Reported measurements

Q: What electron mobility has been measured for GaAs (film, n-type VPE, donors 4.31e14 cm-3, compensation 0.52, 78 K)?
A: 10 m²/(V s).

Q: What electron mobility has been measured for ZnSe (1e+14 carriers per cm³, Hall, 300 K)?
A: 0.045 m²/(V s).

Task: give the experimental result for Cd3As2 (2.3e+18 carriers per cm³, Hall, 300 K).
Answer: electron mobility 1.3 m²/(V s)

Task: give the experimental result for InSb (zinc blende, 298 K).
Answer: electron mobility 8 m²/(V s)